Reported measurements

Eu2O3 (from n squared) | experimental | electronic permittivity 4.4
KI | experimental | electronic permittivity 2.6
RbI | experimental | electronic permittivity 2.6
CuGeO3 (axis labelled y in source, along y) | experimental | electronic permittivity 3
CdSe (hexagonal, in the basal plane, 298 K) | experimental | electronic permittivity 6.3
SiC (3C) | experimental | electronic permittivity 6.5
ZnO (P63mc, film, wurtzite, from Sellmeier fit to measured index, in the basal plane) | experimental | electronic permittivity 3.6
RbCl (Fm-3m, NaCl type) | experimental | electronic permittivity 2.2
C (diamond, 300 K) | experimental | electronic permittivity 5.5
Ga2O3 (square of refractive index) | experimental | electronic permittivity 3.7
MgO (film, quasi-amorphous film, 85-95 nm, on Al) | experimental | electronic permittivity 3
HgTe (1.4e+18 carriers per cm³, n-type, background value at plasma edge, in 22.4 kG field, 85 K) | experimental | electronic permittivity 13